Values from experiment

[measured] Pt ((111) face): work function = 5.94 eV
[measured] Ti: work function = 4.4 eV
[measured] Pt ((111) face): work function = 5.79 eV
[measured] MoSe2 (monolayer, exfoliated monolayer on graphene/SiC, in ambient air, n-type): work function = 4.3 eV
[measured] FeO (NaCl type): work function = 3.85 eV
[measured] C (amorphous, film, tetrahedral amorphous carbon (ta-C), hydrogen-free, highly sp3 bonded): work function = 4.9 eV
[measured] W ((122) face): work function = 4.35 eV
[measured] LaB6 (thermionic emitter): work function = 2.4 eV
[measured] Ta2O5: work function = 4.6 eV
[measured] Bi (298 K): work function = 4.31 eV
[measured] AgI: work function = 3.96 eV
[measured] Cu (Richardson value): work function = 4.57 eV